Measured properties

composition & method & linear thermal expansion coefficient [10⁻⁶/K] \\
\hline
Sr0.5Sn2(PO4)3 (powder, NZP type, along a, 298 to 1273 K) & experiment & 8.07 \\
TaSi2 (along a, 293 to 1273 K) & experiment & 8.9 \\
NbC (cubic, 293 to 1073 K) & experiment & 6.9 \\
Tl2Ba2CuO6 (tetragonal Tl-2201, along a, 20 to 294 K) & experiment & 5.9 \\
LiB3O5 (Pna21, x, y, z axes as labelled in source, along y) & experiment & -88 \\
SnO2 (cassiterite, along a, 298 K) & experiment & 3.06 \\
Al2O3 (in the basal plane, 600 K) & experiment & 6.68 \\
Be (98.9% pure, 293 to 373 K) & experiment & 12.3 \\
SiC (F-43m, beta (3C), 873 K) & experiment & 4.8 \\
Cu (polycrystal, oxygen-free high-conductivity copper, 99.95%, 298 K) & experiment & 15.4 \\
Mg2Sn (500 K) & experiment & 16.9 \\
Ga2O3 (β, along [100], 300 K) & experiment & 1.04 \\
GeSe4 (amorphous) & experiment & 24.8 \\
Fe (Im-3m, alpha, bcc, average coefficient, 298 K) & experiment & 12.3 \\
Zr5Si4 (approximate value, 473 to 1273 K) & experiment & 10 \\
Sn (white, in the basal plane, 293 K) & experiment & 16.5 \\
NaAlSi3O8 (albite, along perpendicular to (001)) & experiment & 4 \\
Cr (293 to 773 K) & experiment & 8.6 \\
Fe (Im-3m, α, from polynomial fit to data, 273 K) & experiment & 11.45 \\
Al2O3 (along c, 1300 K) & experiment & 11.04 \\
MgCr2O4 (picrochromite, 373 to 1473 K) & experiment & 8.2 \\
Al (Fm-3m, fcc, 298 K) & experiment & 23.78 \\
YAlO3 (Nd-doped, along a) & experiment & 4.2 \\
Pr0.7Ca0.3MnO3 (perovskite) & experiment & 11.9 \\